compound	magnetic order (measured)
MnAl (metastable)	ferromagnetic
ErP (Fm-3m, NaCl type)	antiferromagnetic
Fe2O3 (R-3c, hematite, weak parasitic ferromagnetism, spin canted above Morin transition)	antiferromagnetic
MnSO4 (orthorhombic, non-collinear cone spiral)	antiferromagnetic
Nd2CoTiO6 (double perovskite, canted at about 3 K)	antiferromagnetic
Cu2OCl2 (powder, melanothallite, all-in-all-out spin structure)	antiferromagnetic
RbFeCl3 (P63/mmc, hexagonal, noncollinear)	antiferromagnetic
UAgCu4 (F-43m, AuBe5 type)	antiferromagnetic
La0.5Ca0.5MnO3 (polycrystal, charge-ordered, micrometre grains, minor ferromagnetic fraction)	antiferromagnetic
Mn0.62Ni0.38 (fcc)	antiferromagnetic
NiSO4 (Cmcm, powder, orthorhombic Cmcm)	antiferromagnetic
La0.5Sr1.5MnO4 (CE-type)	antiferromagnetic
Mn2SiO4	antiferromagnetic
Fe (α (bcc), ferrite, very low carbon content)	ferromagnetic
Sr2MnGaO5 (brownmillerite, G-type)	antiferromagnetic
Pb3Fe2MoO9 (cubic perovskite)	antiferromagnetic